composition	bulk plasmon energy (measured) [eV]
Ge (crystalline)	16
CeCuAs2 (P4/nmm, ZrCuSi2 type, loss feature of Cu 2p, approximate, 45 K)	15.8
Si (amorphous)	16.3
Si (peak of -Im(1/eps) from optical measurements)	16.9
Nb (lower of two volume plasmons)	9.9
CsBr (Pm-3m, CsCl structure)	11.1
SrF2 (film, valence-electron plasmon)	17.2
PbSe	15.1
Sn (film, α, approximate peak position, 0.8 eV resolution)	14
Si (approximate)	16
Mg (approximate value)	10.5
Al (large sphere, 120 kV beam)	15
GaP (crystalline)	16.5
C60 (fullerite, main sigma+pi plasmon peak)	25.5
Bi	14
Na	5.87
ZrS2 (all 16 valence electrons, q perpendicular to c, in the basal plane)	20.3
TiS2 (all 16 valence electrons, q parallel to c, along c)	21.3
Al	15.3
Y	12.5
HfSe2 (pi plasmon only, q perpendicular to c, in the basal plane)	3.9
Na	5.9
Si (amorphous, film, evaporated at room temperature)	16.1
GaAs (F-43m, zincblende, maximum of -Im(1/eps) from optical data)	14.7